Experiment gives GaAs (F-43m, zincblende, high-purity, 300 K) an electron mobility of 8500 cm²/(V s).
Experiments find that InP (n-type, relatively pure, approximate peak value, Hall, 60 K) has an electron mobility of 140000 cm²/(V s).
Experiments find that ZnO (film, 4.9e+20 carriers per cm³, Al-doped, 4.6 at.% Al, rf+dc magnetron sputtered, 2 um thick, Hall) has an electron mobility of 41.7 cm²/(V s).
Experiments find that Cu (298 K) has an electron mobility of 27 cm²/(V s).
Experiment gives GaAs (film, 1.2e+18 carriers per cm³, n-type, Si-doped epitaxial layer, 77 K) an electron mobility of 2440 cm²/(V s).
Experiments find that KTaO3 (n-type, slightly oxygen-deficient, 298 K) has an electron mobility of 30 cm²/(V s).
Experiment gives CdTe (1.1e+15 carriers per cm³, n-type, In-diffused under Cd vapor, 300 K) an electron mobility of 350 cm²/(V s).
Experiments find that Ba8.01Ga16.61Si28.93 (3.2e+21 carriers per cm³, 298 K) has an electron mobility of 3.55 cm²/(V s).
Experiments find that SiO2 (amorphous, approximate value, drift, 550 K) has an electron mobility of 10 cm²/(V s).
Experiment gives C an electron mobility of 1800 cm²/(V s).
Experiment gives Ge0.07GaN (P63mc, film, 3.2e+15 carriers per cm³, wurtzite, n-type, sputtered at 90 W, nominal composition, Hall, 298 K) an electron mobility of 25 cm²/(V s).
Experiment gives Ga0.12In0.88As0.34P0.66 (film, undoped, Hall, 77 K) an electron mobility of 20000 cm²/(V s).
Experiment gives Ga0.47In0.53As (film, 1.2e+16 carriers per cm³, undoped n-type epitaxial layer on InP, nearly lattice matched, Hall, 77 K) an electron mobility of 17600 cm²/(V s).
Experiment gives SiC (P63mc, 1e+17 carriers per cm³, 6H, 100 K) an electron mobility of 1000 cm²/(V s).
Experiments find that BaTiO3 (perovskite, 300 K) has an electron mobility of 0.6 cm²/(V s).
Experiments find that GaAs (n-type, carrier density 1e15-1e16 cm-3, directionally crystallized, 300 K) has an electron mobility of 4500 cm²/(V s).
Experiment gives SnO2 (film, 3.2e+19 carriers per cm³, sputtered in 2% O2/Ar, Hall) an electron mobility of 15 cm²/(V s).
Experiments find that InP (zincblende, 300 K) has an electron mobility of 4600 cm²/(V s).
Experiment gives InSb (5e+14 carriers per cm³, n-type, donor concentration given, Hall, 77 K) an electron mobility of 600000 cm²/(V s).
Experiments find that AlAs (relatively pure samples, Hall, 300 K) has an electron mobility of 294 cm²/(V s).
Experiment gives InSb (5.4e+15 carriers per cm³, n-type, Hall, 77 K) an electron mobility of 207000 cm²/(V s).
Experiments find that SiC (F-43m, film, 1e+16 carriers per cm³, 3C, n-type, undoped, on Si, Hall) has an electron mobility of 800 cm²/(V s).
Experiments find that AgInSe2 (8e+11 carriers per cm³, n-type, annealed under Se overpressure) has an electron mobility of 750 cm²/(V s).
Experiment gives GaAs (F-43m, zincblende, purest material, drift, 300 K) an electron mobility of 9200 cm²/(V s).